Experimental results

Researchers measured S (at 589 nm, α, orthorhombic, middle principal value) and found that its refractive index is 2.0377.
When Mg6FeCO3(OH)13(H2O)4 (at 589 nm, brugnatellite) is measured, the refractive index is 1.5365.
When CsFe(SeO4)2(H2O)12 (at 589 nm, alum) is measured, the refractive index is 1.5116.
When Fe6(PO4)4(OH)5(H2O)4 (C2/c, at 589 nm, beraunite, middle principal value) is measured, the refractive index is 1.786.
When Al2O3 (at 589 nm, hexagonal, in the basal plane, 298 K) is measured, the refractive index is 1.7673.
Researchers measured MnF2 (at 589 nm, orthorhombic high-temperature modification, least principal value) and found that its refractive index is 1.484.
When Gd4(SiO4)3 (at 589 nm, least principal value) is measured, the refractive index is 1.855.
When NiSO4(H2O)7 (P212121, at 589 nm, morenosite, least principal value) is measured, the refractive index is 1.469.